As measured, CoS (α, precipitated sulfide, 298 K) is found to have a formation enthalpy of -80.75 kJ/mol.
EuC2 (298 K) was studied experimentally, and its formation enthalpy equals -67.5 kJ/mol.
ScCl3 (298 K) was studied experimentally, and its formation enthalpy equals -900.2 kJ/mol.
Mg2Al4Si3O10(OH)8 (sudoite, 298 K) was studied experimentally, and its formation enthalpy equals -8634 kJ/mol.